compound	melting point (measured) [°C]
Se (grey, trigonal)	217
K2PO3F	825
Zr(MoO4)2	1060
Th(BH4)4	203
PbWO4 (I41/a, scheelite, congruent)	1123
Am2O3	2205
Zn(BrO3)2(H2O)6	100
Ni3Al	1400
Gd2O3 (high-temperature cubic)	2410
GeI2	448
ThC2 (γ, cubic)	2610
Sm2O3	2330
ICl	27.38
BF3	-128.7
Ta0.53C0.47 (congruent)	3985
TiC	3100
Be(NO3)2(H2O)4	60.5
Li2S (Fm-3m, C1)	1370
Be	1282
MgAl2O4	2130
NbBr5 (orthorhombic)	268
CaAl12O19 (hibonite, incongruent)	1883
H2S	-85.7
K7.2Eu3.6(SO4)9 (congruent)	1040